Laboratory data

[experimental] La0.95Eu0.05(BO2)3 (powder, α, monoclinic): monoclinic angle β = 93.56 °
[experimental] Na4Fe(CN)6(H2O)10: monoclinic angle β = 97.48 °
[experimental] YbK(PO3)4 (type V): monoclinic angle β = 96.36 °
[experimental] NaMnF4(H2O)2 (298 K): monoclinic angle β = 114.45 °